YCoFe3B (2c site, for Fe, 78 K) by measurement -> hyperfine field 24 T
YFeO3 (Fe site, for Fe, 4.2 K) by measurement -> hyperfine field 55 T
FeOOH (Pnma, goethite (α), for Fe, 77 K) by measurement -> hyperfine field 49 T
MnBi (LTP (low-temperature phase), NiAs type, for Bi) by measurement -> hyperfine field 180 T